Experimental results

- Na2HAsO4(H2O)12 (at 671 nm, greatest principal value): refractive index (measured) 1.448
- Al2SiO5 (at 589 nm, kyanite, middle principal value): refractive index (measured) 1.72
- KI (at 2360 nm): refractive index (measured) 1.63
- K3Sc(SO4)3 (at 589 nm, monoclinic, greatest principal value): refractive index (measured) 1.535
- SiO2 (at 1014 nm, quartz, least principal value): refractive index (measured) 1.5348
- CaSiO3 (at 589 nm, pseudowollastonite): refractive index (measured) 1.611
- Fe2(AsO4)(SO4)(OH)(H2O)5 (P21/c, at 589 nm, sarmientite, greatest principal value): refractive index (measured) 1.698
- Mg2(UO2)(CO3)3(H2O)18 (P21/c, at 589 nm, bayleyite, synthetic, greatest principal value): refractive index (measured) 1.499
- SiO2 (at 28650 nm, α-quartz, in the basal plane): refractive index (measured) 2.622
- NaH2AsO4(H2O) (at 589 nm, least principal value, 298 K): refractive index (measured) 1.507
- FeCr2O4 (at 589 nm, chromite, cubic): refractive index (measured) 2.16
- BaSO4 (listed as extraordinary, greatest principal value): refractive index (measured) 1.647
- ZnSe (at 10000 nm, 300 K): refractive index (measured) 2.41
- Ge (at 1800 nm): refractive index (measured) 4.1
- Al12(SO4)5(OH)26(H2O)20 (at 589 nm, zaherite, least principal value): refractive index (measured) 1.498
- ZnSe (at 14000 nm, CVD, Raytheon Raytran): refractive index (measured) 2.376